Values from experiment

formula	refractive index (lab-measured)
RbH2PO4 (at 600 nm, along c, 298 K)	1.47
Eu3SiO5 (at 589 nm, along c)	1.855
MgSiO3 (at 589 nm, enstatite, natural gem, Kenya, may contain minor Fe, greatest principal value)	1.662
Ca3.311Mn2.618Mg0.119Zn0.048Fe0.026Si5.940O18 (at 589 nm, bustamite, least principal value)	1.662
KCl (Fm-3m, at 1768 nm, sylvite, in air)	1.4759
Na0.482Ca0.518Al1.518Si2.482O8 (at 589 nm, plagioclase (labradorite), low-temperature, middle principal value)	1.5575
BaO (at 590 nm, thin-film databook value)	1.98
NaNO2 (at 546 nm, mm2, greatest principal value)	1.661
Au (at 800 nm)	0.19
NH4H2PO4 (at 690.7 nm, along c, 298 K)	1.4753
CaSO4 (at 589 nm, anhydrite, single value)	1.575
ZrO2 (film, at 550 nm, sputtered film)	2.05
Ni (at 886 nm)	2.65
Ca2SiO4 (at 589 nm, α, greatest principal value)	1.738
H2KAl(PO4)2(H2O)1 (at 589 nm, greatest principal value)	1.539
GeS2 (amorphous, film, at 632.8 nm, after light exposure, film under 100 nm thick)	2.096
K2S2O6 (in the basal plane)	1.456
CaTiSiO5 (C2/c, at 589 nm, titanite, middle principal value)	1.93
CaAlB3O7 (at 589 nm, johachidolite, middle principal value)	1.72
CaSnB2O6 (at 589 nm, nordenskiöldine, in the basal plane)	1.778
MgSiO3 (at 589 nm, clinoenstatite, synthetic, greatest principal value)	1.66
K4MnCl6 (at 589 nm, chlormanganokalite, along c)	1.59
Ca5(SiO4)2CO3 (P21/c, at 589 nm, paraspurrite, least principal value)	1.65
Ti (at 488 nm)	1.77